Measurements on Al (Fm-3m, fcc, for Al) yield a diffusion prefactor D0 of 0.18 cm²/s.
By experiment, one obtains for As2Se3 (amorphous, for Au, 403 to 445 K) a diffusion prefactor D0 of 8e+08 cm²/s.
By experiment, one obtains for Co (99.0-99.7% purity, for Co, 1323 to 1523 K) a diffusion prefactor D0 of 0.367 cm²/s.
By experiment, one obtains for Sn (tetragonal, for Au, along c) a diffusion prefactor D0 of 0.0058 cm²/s.